Q: What Pockels coefficient has been measured for BaTiO3 (at 546 nm, r33, unclamped)?
A: 97 pm/V.

Q: What Pockels coefficient has been measured for RbTiOPO4 (at 632.8 nm, r23, unclamped, 298 K)?
A: 15 pm/V.

Q: What Pockels coefficient has been measured for KH2PO4 (at 546 nm, r63, unclamped)?
A: 11 pm/V.

Q: What Pockels coefficient has been measured for Sr0.6Ba0.4Nb2O6 (tetragonal 4mm, r33)?
A: 420 pm/V.